Reported measurements

Ge0.32Si0.68 (amorphous, hydrogenated alloy (a-Ge-Si:H), for Ge-Si) by measurement -> bond length 2.37 Å